composition	Curie-Weiss temperature (measured) [K]
Fe2O3 (amorphous, film, sample with Néel temperature 48-62 K)	-90
NiMn2O4 (spinel)	-392
Fe0.1989Co0.8011Cl2 (in the basal plane)	17
Pr2Fe14B	575
CeAl3 (P63/mmc, polycrystal, hexagonal DO19, approximate, in 50 kOe)	-36
Yb3Al5O12 (Ia-3d, garnet, low-temperature fit with added temperature-independent term, corrected to spherical sample)	0.14
CoFe2O4 (Fd-3m, inverse spinel)	812
CePt4Ge12 (Im-3, filled skutterudite, Curie-Weiss fit above 200 K)	-62
La0.55Li0.058Mn0.14TiO2.99 (perovskite)	-19
Bi0.65Pb0.35Fe0.4Cr0.25Ti0.35O3 (R3, ceramic, B-site ordered double perovskite, rhombohedral R3)	-45
Er2(SO4)3(H2O)8 (powder, Curie-Weiss fit 83.8-289.2 K)	-5.9
Ce0.075Co4Sb12 (filled skutterudite)	0.2
EuAu2Si2	-5
Xe4MnF28	-12
Eu0.96Fe4Sb12 (Im-3, filled skutterudite)	-18
Ho (polycrystalline or average)	83
Gd0.42Cu0.58 (amorphous)	85
Np3As4	83
SmCo2Ge2 (I4/mmm)	-44
V3O7 (high-temperature fit)	4
Ni2GeO4	0
Er5Si4	20
CrF3 (rhombohedral)	-125
TbH2.08	7
ErCo3B2	10
BaVF5	-45
TlFeCl3 (fit above about 80 K)	2
SmNi3FeB (modified Curie-Weiss fit)	325
UGa2 (P6/mmm, polycrystal, AlB2 type)	126
ZrZn2 (sample B)	22
Pb0.94Mn0.06Te (Fm-3m, NaCl type, Curie-Weiss fit 300 to 650 K)	0
GeNi2O4 (Fd-3m, cubic)	-6